Measured properties

[measured] InSb (at 15000 nm): refractive index = 4
[measured] PbO (at 589 nm, least principal value): refractive index = 2.512
[measured] SrSiO3 (at 589 nm, least principal value): refractive index = 1.599
[measured] K0.45Ba0.55Al1.55Si2.45O8 (at 589 nm, hyalophane, natural mineral, Cn55, greatest principal value): refractive index = 1.574